Measured properties

## LaB6 (unscreened, interband contribution separated)
Measured results
plasma energy: 4.3 eV

## Al
Measured results
plasma energy: 15.3 eV

## K0.30MoO3 (metallic phase above 180 K, along b, 300 K)
Measured results
plasma energy: 2.7 eV

## KHgC8 (stage 2, in the basal plane)
Measured results
plasma energy: 4.7 eV